Reported measurements

Task: give the experimental result for Co2Si (orthorhombic, distorted Ni2In type, original axis setting, a and b later interchanged).
Answer: unit cell a = 7.109 Å, b = 4.918 Å, c = 3.738 Å

Task: give the experimental result for Ca2SiO4(H2O).
Answer: unit cell a = 9.487 Å, b = 9.179 Å, c = 10.666 Å

Task: give the experimental result for Ni3Si (Pm-3m, β1, L1_2, phase stable below 1040 C).
Answer: unit cell a = 3.505 Å

Task: give the experimental result for MgNa(PO3)3.
Answer: unit cell a = 14.304 Å, b = 14.183 Å, c = 14.231 Å

Task: give the experimental result for SiC (33R, 300 K).
Answer: unit cell c = 82.94 Å

Task: give the experimental result for CsCuCl3 (α, hexagonal perovskite, 430 K).
Answer: unit cell a = 7.212 Å, c = 6.141 Å

Task: give the experimental result for Cu5FeS4 (Fm-3m, intermediate bornite, 458 K).
Answer: unit cell a = 10.981 Å

Q: What unit cell has been measured for Am (fcc, high-temperature phase, stable 1350-1447 K)?
A: a = 4.894 Å.